Researchers measured CeCl3(H2O)6 and found that its melting point is 96 °C.